Reported measurements

Nb80Si12B8 (amorphous) | measured | superconducting temperature 4.8 K